Q: What resistivity has been measured for CoSi2 (film, co-sputtered, sintered at 900 C)?
A: 25 μΩ cm.

Task: give the experimental result for C (graphite, 293 K).
Answer: resistivity 1400 μΩ cm

Q: What resistivity has been measured for Cu0.7153Pd0.2847 (400 K)?
A: 22.69 μΩ cm.

Q: What resistivity has been measured for Ta0.4W0.6 (polycrystal, powder metallurgy, read from smoothed curve)?
A: 22.5 μΩ cm.

Task: give the experimental result for Ni (293 K).
Answer: resistivity 7.04 μΩ cm

Q: What resistivity has been measured for Gd (77 K)?
A: 27 μΩ cm.

Q: What resistivity has been measured for Mg0.991Al0.009 (polycrystal, 1 wt% Al, 273 K)?
A: 5.92 μΩ cm.

Task: give the experimental result for Fe0.412Ni0.588 (400 K).
Answer: resistivity 34 μΩ cm

Q: What resistivity has been measured for Ag (200 K)?
A: 1.04 μΩ cm.

Q: What resistivity has been measured for Y (electrical conductivity, 298 K)?
A: 55.6 μΩ cm.

Q: What resistivity has been measured for Pt0.899Ir0.101 (alloy wire, composition converted from percent taken as weight, 293 K)?
A: 24.5 μΩ cm.

Q: What resistivity has been measured for Cu0.480Ni0.520 (polycrystal, 293 K)?
A: 50.05 μΩ cm.

Task: give the experimental result for Na0.314Pb0.686 (β, 323 K).
Answer: resistivity 106 μΩ cm

Task: give the experimental result for W (500 K).
Answer: resistivity 10.56 μΩ cm

Q: What resistivity has been measured for Bi (α, 523 K)?
A: 260 μΩ cm.

Q: What resistivity has been measured for TaSi2 (P6222, CrSi2 type, in the basal plane, 298 K)?
A: 40.1 μΩ cm.